Values from experiment

[measured] BeO (ceramic, sintered, 3.5% porosity, 873 K): thermal conductivity = 46 W/(m K)
[measured] UO2 (1273 K): thermal conductivity = 3.6 W/(m K)
[measured] MgAl2O4 (Fd-3m, spinel, 422 K): thermal conductivity = 8.4 W/(m K)
[measured] BN (ceramic, CVD, nearly constant to 800 C, along a, 298 K): thermal conductivity = 63 W/(m K)
[measured] W (fiber, 381 um diameter): thermal conductivity = 168 W/(m K)
[measured] As (polycrystal, 298 K): thermal conductivity = 27 W/(m K)
[measured] Ag (773 K): thermal conductivity = 380 W/(m K)
[measured] ZnO (ceramic, yellow, bulk density 5.28 g/cm3, 422 K): thermal conductivity = 21.6 W/(m K)
[measured] B (polycrystal, 200 K): thermal conductivity = 52 W/(m K)
[measured] Fe (673 K): thermal conductivity = 48.6 W/(m K)
[measured] Tb (298 K): thermal conductivity = 14 W/(m K)
[measured] VSi2 (298 K): thermal conductivity = 16.7 W/(m K)